composition	magnetic order (measured)
LaMnAsO (checkerboard type)	antiferromagnetic
UPb3	antiferromagnetic
Ni3Fe (Pm-3m, Cu3Au type, ordered)	ferromagnetic
TbNiAl (P-62m, ZrNiAl type)	antiferromagnetic
HoCd (Pm-3m, CsCl type, sample with excess rare earth)	ferromagnetic
Fe0.76Ni0.24 (Fm-3m, fcc (γ), mechanically alloyed, approximate)	antiferromagnetic
ErCrO3 (below 9.7 K spin reorientation; canted weak ferromagnetic above)	antiferromagnetic
RbFe5(MoO4)7 (P21/m)	antiferromagnetic
PbCuSO4(OH)2 (P21/m, linarite, incommensurate helical)	antiferromagnetic
EuTe (type II)	antiferromagnetic
Pb(Fe0.5Nb0.5)O3 (powder, perovskite, G-type)	antiferromagnetic
LaMnO3 (orthorhombic perovskite, A-type, ferromagnetic ab planes coupled antiferromagnetically along c)	antiferromagnetic
URh2Si2 (ThCr2Si2 type)	antiferromagnetic
DyFe4P12 (Im-3, filled skutterudite)	ferromagnetic
CeRhGe (Pnma, TiNiSi type, noncollinear)	antiferromagnetic
TbRu4P12 (Im-3, filled skutterudite)	antiferromagnetic